| formula | birefringence, experimental |
|---|---|
| Al2Si2O5(OH)4 (at 589 nm, kaolinite) | 0.007 |
| BeO (bromellite) | 0.014 |
| CaAl2Si2O8 (at 589 nm, anorthite, maximum birefringence) | 0.012 |
| Mg3Si2O5(OH)4 (at 589 nm, antigorite, maximum birefringence) | 0.011 |